C (Fd-3m, diamond) by measurement -> Debye temperature 1600 °C
SiC by measurement -> Debye temperature 807 °C